Measured properties

Measurements on DyNi0.37Ga1.63 (P63/mmc, CaIn2 type) yield a unit cell of a = 4.344 Å, c = 7.16 Å. By experiment, one obtains for Ag2HgSnS4 (orthorhombic) a unit cell of c = 6.704 Å. By experiment, one obtains for La2O3 (Ia-3, bixbyite type) a unit cell of a = 11.38 Å. Measurements on EuO (Fm-3m, film, rock-salt, film on BaO buffer layer, along surface normal) yield a unit cell of a = 5.15 Å. Measurements on HoIn3 (Pm-3m, ordered Cu3Au type) yield a unit cell of a = 4.57 Å. By experiment, one obtains for Ba3Ce2(CO3)5F2 (cebaite-(Ce)) a unit cell of c = 13.3 Å. Measurements on Pd (Fm-3m, fcc) yield a unit cell of a = 3.87 Å. By experiment, one obtains for Gd2Co7H2.6 a unit cell of a = 5.012 Å, c = 39.043 Å. By experiment, one obtains for Cu2ZnSnSe4 (tetragonal) a unit cell of a = 5.693 Å, c = 11.33 Å. By experiment, one obtains for NaUF6 (R-3, powder, α, rhombohedral, LiSbF6 type) a unit cell of a = 5.596 Å, c = 15.526 Å. By experiment, one obtains for HfTe2 (hexagonal) a unit cell of a = 3.95 Å, c = 6.66 Å. Measurements on Na2CO3(H2O)10 (natron) yield a unit cell of a = 12.83 Å, b = 9.03 Å, c = 13.44 Å. By experiment, one obtains for AmF3 a unit cell of a = 7.044 Å, c = 7.225 Å. By experiment, one obtains for TbCo3B2 (P6/mmm, 298 K) a unit cell of c = 3.005 Å. Measurements on Sr0.995La0.005F2.005 (Fm-3m, fluorite) yield a unit cell of a = 5.781 Å. Measurements on MnF2 (P42/mnm, rutile) yield a unit cell of c = 3.284 Å. Measurements on Dy1.152Fe4B4 (298 K) yield a unit cell of a = 7 Å. Measurements on Gd(OH)2Cl (1s monoclinic) yield a unit cell of c = 6.7 Å. By experiment, one obtains for Tb (α, hcp) a unit cell of a = 3.601 Å, c = 5.694 Å. By experiment, one obtains for Mg2Al5.3Fe0.5Ca0.2Si4O20H2 (yoderite) a unit cell of a = 8.035 Å, b = 5.805 Å, c = 7.346 Å. By experiment, one obtains for BaTiO3 (tetragonal perovskite, 298 K) a unit cell of a = 3.997 Å, c = 4.037 Å. Measurements on YNi3Al16 (orthorhombic) yield a unit cell of a = 4.07 Å, b = 16.04 Å, c = 27.29 Å. By experiment, one obtains for LiBaCrF6 (LiBaCrF6 type) a unit cell of a = 5.397 Å, b = 10.355 Å, c = 8.638 Å. By experiment, one obtains for CsZr(HSO4)(S2O7)2 a unit cell of a = 8.816 Å, b = 9.869 Å, c = 10.76 Å.